[experimental] Fe9(PO4)O8 (Fe(4) octahedral Fe(II), both doublets, relative to α-iron, fit model I, for Fe, 292 K): isomer shift = 1.2 mm/s
[experimental] Fe2F5(H2O)7 (Fe3+ in FeF5(OH2) octahedra, relative to metallic iron at RT, for Fe, 76 K): isomer shift = 0.5 mm/s
[experimental] Fe3O4 (magnetite, relative to alpha-Fe; site with 491 kG field, for Fe, 298 K): isomer shift = 0.27 mm/s
[experimental] FeCl3 (relative to alpha-Fe, for Fe, 298 K): isomer shift = 0.44 mm/s
[experimental] IrF6 (relative to Ir metal, for Ir, 4.2 K): isomer shift = 1.4 mm/s
[experimental] K4Ru(CN)6 (relative to Ru metal, for Ru): isomer shift = -0.25 mm/s
[experimental] BaFe12O19 (hexaferrite, 12k site, relative to alpha-Fe, for Fe, 80 K): isomer shift = 0.35 mm/s
[experimental] Fe2TiO5 (pseudobrookite, centre shift vs Fe, octahedral Fe3+, 54% component, for Fe, 298 K): isomer shift = 0.37 mm/s
[experimental] Co2Fe(CN)6 (low-spin Fe(II) site, relative to iron metal at room temperature, for Fe, 77 K): isomer shift = -0.01 mm/s
[experimental] Ba0.4La0.6CoO3 (relative to Fe metal; high-energy line, high-spin trivalent site, for Fe, 407 K): isomer shift = 0.34 mm/s
[experimental] SrFeO3 (Pm-3m, cubic perovskite, relative to iron metal, for Fe, 298 K): isomer shift = 0.055 mm/s
[experimental] Cs2RuBr5(NO) (centre shift relative to Ru metal, for Ru, 4.2 K): isomer shift = -0.47 mm/s
[experimental] FeOOH (gamma, for Fe): isomer shift = 0.38 mm/s
[experimental] FeTiO3 (relative to metallic Fe, for Fe, 4.2 K): isomer shift = 1.2 mm/s
[experimental] EuIn3 (against Eu2O3, for Eu): isomer shift = -12 mm/s
[experimental] InP (vs CuI; dilute 129I impurity from implanted 129mTe, as-implanted non-substitutional site, for I, 4.2 K): isomer shift = -0.88 mm/s
[experimental] Te (against 125I/Cu, for Te, 86 K): isomer shift = 0.5 mm/s
[experimental] Si (interstitial Fe impurity, against alpha-Fe, for Fe, 298 K): isomer shift = 0.8 mm/s
[experimental] Fe0.9824C0.0176 (martensite, vs alpha-Fe; Fe without nn or nnn C, for Fe, 298 K): isomer shift = 0 mm/s
[experimental] AuSn4 (197Au, relative to Au absorber, for Au): isomer shift = 3.5 mm/s
[experimental] AlFe (relative to alpha-iron, converted from 57Co/Pd source, for Fe): isomer shift = 0.2 mm/s
[experimental] Ge0.25Te0.75 (amorphous, film, relative to 125Sb in Cu source, as-sputtered, for Te): isomer shift = 0.3 mm/s
[experimental] FeGe2 (relative to natural iron; singlet phase in doped Ge:Fe, for Fe, 298 K): isomer shift = 0.29 mm/s
[experimental] K2SbF5 (relative to InSb, for Sb): isomer shift = -3.9 mm/s